Measured properties

| formula | thermal conductivity [W/(m K)], experimental |
|---|---|
| LiYF4 (along c, 152 K) | 17.1 |
| ZrO2 (Fm-3m, cubic fluorite, 373 K) | 1.675 |
| SiO2 (amorphous, substrate) | 1.4 |
| Sb (573 K) | 19 |
| S (α, 293 K) | 0.27 |
| Tl3AsSe3 (300 K) | 0.35 |
| Pt (298 K) | 69.2 |
| NbC0.808 (293 K) | 10.2 |
| Al6Si2O13 (mullite, along b, 298 K) | 5.2 |
| BeO (ceramic, typical value, 1473 K) | 22.2 |
| Pd (smoothed fit to data, 200 K) | 68.703 |
| Ir (Fm-3m, fcc) | 150 |
| Al2O3 (ceramic, commercial material, 293 K) | 29 |
| KMg3AlSi3O10(OH)2 (phlogopite, parallel to the layers, in the basal plane) | 4.9 |
| ThO2 (ceramic, 0% porosity, 873 K) | 4.18 |
| Y3Sc2Ga3O12 (Ia-3d, garnet, lightly Cr,Nd-doped, 300 K) | 7.9 |